Q: What heat capacity has been measured for C (Fd-3m, diamond, 298 K)?
A: 6.05 J/(mol K).

Q: What heat capacity has been measured for Re (hexagonal)?
A: 25.48 J/(mol K).

Task: give the experimental result for Sn (tetragonal, 293 K).
Answer: heat capacity 26.9 J/(mol K)

Task: give the experimental result for Bi (293 K).
Answer: heat capacity 27.1 J/(mol K)

Q: What heat capacity has been measured for SiO2 (cristobalite, 297.2 K)?
A: 44.13 J/(mol K).

Q: What heat capacity has been measured for Na0.96Al0.96Si2.04O6(H2O) (analcime, 298.15 K)?
A: 211.53 J/(mol K).

Q: What heat capacity has been measured for S (β (monoclinic), 298 K)?
A: 23.6 J/(mol K).

Q: What heat capacity has been measured for PbO2 (β, tetragonal, 298 K)?
A: 64.6 J/(mol K).

Q: What heat capacity has been measured for HgO (montroydite, red, 298 K)?
A: 44.05 J/(mol K).

Q: What heat capacity has been measured for Re (hcp, 293 K)?
A: 25.7 J/(mol K).

Q: What heat capacity has been measured for Mn (α, 293 K)?
A: 26.2 J/(mol K).

Task: give the experimental result for MnSe (99.33% pure sample, 287 K).
Answer: heat capacity 51.04 J/(mol K)

Task: give the experimental result for FeO (298 K).
Answer: heat capacity 52 J/(mol K)

Q: What heat capacity has been measured for SiO2 (amorphous, wet fused silica (Type III))?
A: 47.4 J/(mol K).

Task: give the experimental result for CuSO4(H2O)5.
Answer: heat capacity 292 J/(mol K)

Q: What heat capacity has been measured for C (graphite, 298 K)?
A: 8.643 J/(mol K).

Task: give the experimental result for Pr (α, dhcp, 300 K).
Answer: heat capacity 27.2 J/(mol K)

Task: give the experimental result for K (273 K).
Answer: heat capacity 28.6 J/(mol K)

Task: give the experimental result for UO2SO4 (298.15 K).
Answer: heat capacity 145 J/(mol K)

Q: What heat capacity has been measured for ZnF2 (from polynomial fit against temperature, 298 K)?
A: 65.696 J/(mol K).

Task: give the experimental result for UO2SO4(H2O)3 (298 K).
Answer: heat capacity 282.8 J/(mol K)

Q: What heat capacity has been measured for Hf (P63/mmc, hcp)?
A: 26.27 J/(mol K).

Task: give the experimental result for NaI.
Answer: heat capacity 52.5 J/(mol K)

Q: What heat capacity has been measured for Ca2Mg5Si8O22(OH)2 (tremolite, 301.18 K)?
A: 660 J/(mol K).